Table 8. Bandgap of some solids
Material	E_g (eV)
Pb7Sb8S19	1.4
MgEr2S4	2.38